| formula | defect level below the conduction band [meV], measured |
|---|---|
| GaP (donor, the other tetrahedral interstitial site, for Li) | 56 |
| InP (film, Fe2+/Fe3+ transition, trap E1 ascribed to iron, OMVPE and VPE, undoped n-type, for Fe) | 600 |
| ZnO (donor, Zn site, tentative assignment, for Al) | 65 |
| Ge (substitutional double donor, singly ionised state D+ (+/++), for S) | 590 |
| GaN (donor, N site, low concentration limit, for O) | 39 |
| SiC (4H, donor, for N) | 100 |
| SiC (F-43m, 3C, donor, isolated substitutional nitrogen, for N) | 53.6 |
| SiC (P63mc, 6H, donor, k2 site (C site), for N) | 142.4 |
| Ge (donor, substitutional, at liquid-helium temperature, for As) | 14 |
| SiC (6H, vanadium acceptor, k1 site, thermal activation energy, tentative assignment, for V, 150 to 320 K) | 840 |
| GaAs (donor, on Ga site, for Ge) | 5.9 |
| GaP (donor, Ga site, optical, for Si) | 88.4 |